Values from experiment

Experiment gives TiO2 (O 1s, oxide component, clean surface, referenced to C 1s at 285.0 eV, for O, 298 K) a core-level binding energy of 530.2 eV.
Experiment gives Fe4(Os(CN)6)3 (4f7/2, for Os) a core-level binding energy of 50.8 eV.
Experiment gives ZnS (2p3/2, substrate, for S) a core-level binding energy of 161.9 eV.
Experiments find that Ge (3d, for Ge) has a core-level binding energy of 29.4 eV.
Experiments find that NiCl2 (2p3/2, for Ni) has a core-level binding energy of 856.7 eV.
Experiments find that NaI (3p1/2, for I) has a core-level binding energy of 933.1 eV.
Experiment gives Tb(OH)3 (3d3/2, relative to vacuum level, for Tb) a core-level binding energy of 1284 eV.
Experiments find that Mo (M1 (3s), for Mo) has a core-level binding energy of 504.6 eV.
Experiment gives Se (Se 3p3/2, for Se) a core-level binding energy of 161.6 eV.
Experiment gives Co (film, 2p3/2, ultrathin layer at oxide interface, C 1s at 284.6 eV, for Co) a core-level binding energy of 777.9 eV.
Experiments find that FePd(CN)6 (Fm-3m, Prussian Blue type, 1s, for N) has a core-level binding energy of 401.1 eV.
Experiments find that Ni (2p3/2, for Ni) has a core-level binding energy of 853.3 eV.